Experiments find that NbC0.908 (ceramic, pressed and sintered, 298.2 K) has a thermal conductivity of 0.112 W/(cm K). Experiment gives Ti (purity at least 99.9%, 2 K) a thermal conductivity of 0.0288 W/(cm K).